Experiments find that Ge (acceptor, doubly charged, for Mn) has a defect level below the conduction band of 0.37 eV.
Experiment gives Si (neutron-irradiated n-type, tentative identification, for divacancy) a defect level below the conduction band of 0.24 eV.
Experiments find that Si (donor, substitutional, ionization energy, for Sb) has a defect level below the conduction band of 0.039 eV.
Experiment gives GaAs (deep donor, EL2, As on Ga site, for As antisite) a defect level below the conduction band of 0.77 eV.
Experiment gives Si0.95Ge0.05 (-/-- transition, radiation-induced, n-type Sb-doped, for Ge-vacancy pair) a defect level below the conduction band of 0.29 eV.
Experiments find that Si0.95Ge0.05 (film, relaxed epilayer, n-type Sb-doped, apparent activation energy, for C interstitial) has a defect level below the conduction band of 0.101 eV.
Experiments find that Ge (substitutional Cu, triple acceptor, 2-/3-, n-type Ge, for Cu, 183 K) has a defect level below the conduction band of 0.259 eV.
Experiment gives Si (electron trap, quenched, for Au) a defect level below the conduction band of 0.53 eV.
Experiments find that SiC (6H, 0/+ transition, semi-insulating, for carbon antisite-carbon vacancy pair, 77 K) has a defect level below the conduction band of 1.79 eV.
Experiment gives AlN (acceptor complex, tentative attribution, for Al vacancy-oxygen complex) a defect level below the conduction band of 3.3 eV.
Experiment gives Ge (donor, low concentration, for P) a defect level below the conduction band of 0.012 eV.
Experiments find that Si (electron emission, for dislocation) has a defect level below the conduction band of 0.38 eV.
Experiments find that Si (acceptor, charge transition =/-, Kr-ion irradiated, for divacancy) has a defect level below the conduction band of 0.21 eV.
Experiments find that SiC (4H, donor, N on carbon site, for N) has a defect level below the conduction band of 0.053 eV.
Experiment gives Ge (double donor, 0/+, for Te) a defect level below the conduction band of 0.1 eV.
Experiment gives Ge (double donor, first level, for Te) a defect level below the conduction band of 0.1 eV.